Cu(UO2)2(PO4)2(H2O)8 (P4/nmm, at 515 nm, metatorbernite, isotropic at this wavelength, in the basal plane) by measurement -> refractive index 1.633
(NH4)3HP2O7 (P21/c, at 589 nm, least principal value) by measurement -> refractive index 1.518
CaAl2Si2O8(H2O)4.5 (at 589 nm, gismondine, middle principal value) by measurement -> refractive index 1.54
Ag (at 10000 nm, 293 K) by measurement -> refractive index 5.21
SrWO4 (I41/a, at 435.8 nm, scheelite, along c) by measurement -> refractive index 1.9157
KH2PO4 (tetragonal, 298 K) by measurement -> refractive index 1.51
Na4Ti2(Si4O11)2(H2O)5 (at 589 nm, penkvilksite, greatest principal value) by measurement -> refractive index 1.662
TiO2 (film, at 550 nm, deposited at 30 C substrate) by measurement -> refractive index 1.95
SiO2 (at 589.3 nm, along c) by measurement -> refractive index 1.5534
Mg3Si4O10(OH)2 (at 589 nm, talc) by measurement -> refractive index 1.59
TiO2 (powder, at 589 nm, pigment) by measurement -> refractive index 2.72
K2Cu(SO4)2(H2O)6 (at 656 nm, greatest principal value) by measurement -> refractive index 1.4994